Values from experiment

TaF5 (C2/m, MoF5 type, monoclinic, terminal fluorine, for Ta-F) | lab-measured | bond length 1.8 Å
TmN (Fm-3m, rocksalt, for Tm-N) | lab-measured | bond length 2.4 Å